Another example is Na8Pb2(Ge2S6)2, with a band gap of 2.43 eV.

Take the band gap of ZnS2 to be 2.7 eV.

Bi2S3 exhibits a band gap of about 1.3 eV.

CuSSe is a metallic conductor, and has no band gap.